formula	elastic constant C11 (measured) [GPa]
EuO (Fm-3m, 78 K)	192